Laboratory data

Ag (at 400 nm, 298 K) | measured | refractive index 0.17
CdI2 (at 600 nm) | measured | refractive index 2.7
CuCl (F-43m, at 10000 nm, zincblende, grown from melt, 300 K) | measured | refractive index 1.88
BaSiO3(H2O)6 (at 589 nm, middle principal value) | measured | refractive index 1.548
Mg3Nd2(NO3)12(H2O)24 (at 656.3 nm, hexagonal, along c) | measured | refractive index 1.5156
Cs2Fe(SO4)2(H2O)6 (at 434 nm, least principal value) | measured | refractive index 1.5105
ZrSi2 (film, at 590.4 nm, polycrystalline film) | measured | refractive index 3.55
SiO2 (at 394 nm, hexagonal, along c, 291 K) | measured | refractive index 1.568
CdS (at 550 nm, hexagonal, along c) | measured | refractive index 2.597
Cu(IO3)2 (at 589 nm, γ, greatest principal value) | measured | refractive index 1.99
MgTiO3 (at 589 nm, geikielite, least principal value) | measured | refractive index 1.95
KI (at 434 nm, relative to air, 293 K) | measured | refractive index 1.7035
KCl (Fm-3m, at 396.8 nm, sylvite, Fraunhofer H line, 293 K) | measured | refractive index 1.5106
KAlSi3O8 (at 589 nm, microcline, least principal value) | measured | refractive index 1.518
BaCl2 (at 589 nm, α) | measured | refractive index 1.73
Cu (film, at 600 nm, evaporated) | measured | refractive index 0.186
NH4ClO4 (Pnma, at 589 nm, orthorhombic, H0_2, greatest principal value) | measured | refractive index 1.4868
CuSO4K2SO4(H2O)6 (at 589 nm, least principal value, 298 K) | measured | refractive index 1.4836
Na4ZrSi6O15(OH)2(H2O) (Pnc2, at 589 nm, terskite, greatest principal value) | measured | refractive index 1.584
CaF2 (Fm-3m, at 434 nm, fluorite) | measured | refractive index 1.44
Al2O3 (R-3c, at 589 nm, corundum, mean of principal indices) | measured | refractive index 1.77
CoSO4(H2O)5 (at 589 nm, cobalt-chalcanthite, triclinic (?), greatest principal value) | measured | refractive index 1.552
CaHPO4 (at 610 nm, monetite, triclinic, middle principal value, 298 K) | measured | refractive index 1.616
As2O3 (at 589 nm, claudetite, middle principal value) | measured | refractive index 1.92